Laboratory data

CoCl2(H2O)6 (monoclinic) was studied experimentally, and its density equals 1.92 g/cm³.
As measured, Cu8SiS6 (cubic, calculated from X-ray cell) is found to have a density of 5.2 g/cm³.